Values from experiment

According to lab measurements, Ti0.5V0.5 (polycrystal, β, as-cast) has a superconducting temperature of 7.8 K.
In the laboratory, Ti0.775V0.225 shows a superconducting temperature of 4.7 K.
In the laboratory, Nb3Au0.75Pt0.25 (Pm-3n, A15) shows a superconducting temperature of 13 K.
According to lab measurements, ErBa2Cu4O8 (powder, A-centered orthorhombic, onset) has a superconducting temperature of 80 K.
In the laboratory, UPt3 (onset, zero pressure) shows a superconducting temperature of 0.5 K.
According to lab measurements, Nb3Si (Pm-3n, A15) has a superconducting temperature of 18.6 K.
In the laboratory, Tl0.30WO3 (hexagonal tungsten bronze, onset) shows a superconducting temperature of 2.14 K.
In the laboratory, Nb (Im-3m, bcc) shows a superconducting temperature of 9.13 K.
In the laboratory, Ba2Ca3Cu4O10 (0234, highest reported, optimized doping, nominal formula) shows a superconducting temperature of 105 K.
According to lab measurements, V3Ir has a superconducting temperature of 1.39 K.
In the laboratory, YBa2Cu4O8 (polycrystal, approximate) shows a superconducting temperature of 78 K.
In the laboratory, Nb76.3Sn10.5Ge2.3Al10.9 (Pm-3n, Cr3Si type) shows a superconducting temperature of 14.4 K.
In the laboratory, Tl2Ba2CuO6 (oxygen excess delta, optimum Tc) shows a superconducting temperature of 92 K.
In the laboratory, SmBaSrCu3O7 shows a superconducting temperature of 86 K.
According to lab measurements, Nd1.85Ce0.15CuO4 (ceramic, onset, oxygen-deficient, reduced in pure argon, no zero resistance above 4.2 K) has a superconducting temperature of 20 K.
In the laboratory, TaC shows a superconducting temperature of 11 K.
In the laboratory, Ga (amorphous, film, evaporated onto cryogenically cooled substrate, crystallises at 20-30 K) shows a superconducting temperature of 8.4 K.
In the laboratory, YBa2Cu3O7 (orthorhombic) shows a superconducting temperature of 94 K.
In the laboratory, HfMo2 (hP24 (Ni2Mg type)) shows a superconducting temperature of 0.05 K.
In the laboratory, Cu3.2Mo6S8 (Chevrel) shows a superconducting temperature of 6.4 K.
According to lab measurements, Bi2Sr2Ca2Cu3O10 (2223, oxygen content unspecified (Oy)) has a superconducting temperature of 110 K.
In the laboratory, Pd2.8Se shows a superconducting temperature of 2.3 K.
According to lab measurements, In has a superconducting temperature of 3.4035 K.
According to lab measurements, Pb0.38Bi0.62 (metastable intermediate phase, transformation at 240 K) has a superconducting temperature of 7.3 K.